Laboratory data

[measured] CuSO4(H2O)5 (P-1, chalcanthite, calculated from X-ray cell): density = 2.288 g/cm³
[measured] Ba(BrO3)2(H2O)1 (monoclinic, 298 K): density = 3.99 g/cm³
[measured] SiO2 (amorphous, true density): density = 2.2 g/cm³
[measured] Ca10Si18O46(H2O)18 (P-1, okenite, calculated from X-ray cell): density = 2.302 g/cm³
[measured] Na2SO3 (hexagonal, 288 K): density = 2.633 g/cm³
[measured] CsCd4Ga5Te12 (hexagonal, calculated from X-ray cell): density = 5.619 g/cm³
[measured] Ba2NaNb5O15 (293 K): density = 5.3 g/cm³
[measured] TiN (Fm-3m, B1): density = 5.4 g/cm³
[measured] Li (specific gravity at 60/60 F): density = 0.53 g/cm³
[measured] FeSi (300 K): density = 6.1 g/cm³
[measured] Si4Al4O11N2 (ceramic, X1, hot-pressed): density = 3.05 g/cm³
[measured] Pd: density = 12.09 g/cm³
[measured] CoCr2O4 (cubic): density = 5.14 g/cm³
[measured] CuAg3Pb4Sb12S24 (nakaséite): density = 5.3 g/cm³
[measured] LiCl (298 K): density = 2.075 g/cm³
[measured] Zn0.84Mg0.16Fe(SO4)2(OH)(H2O)7 (P21/c, zincobotryogen, X-ray density, 293 K): density = 2.277 g/cm³
[measured] Ca2Al1.5Fe1.5(SiO4)3OH (P21/m, epidote, 298 K): density = 3.587 g/cm³
[measured] Fe9Ni9S16 (pentlandite, 298 K): density = 4.8 g/cm³
[measured] RhSi (Pnma, MnP type): density = 8.071 g/cm³
[measured] V2O3 (karelianite, rhombohedral): density = 5.0216 g/cm³
[measured] Cu (hammered, 273 K): density = 8.88 g/cm³
[measured] Ta2O5 (amorphous, film, ion beam sputtered, Spector coater): density = 7.5 g/cm³
[measured] Hf: density = 13.29 g/cm³
[measured] YSi2: density = 4.39 g/cm³